Experimental results

According to lab measurements, Ce (dhcp) has a Néel temperature of 14 K.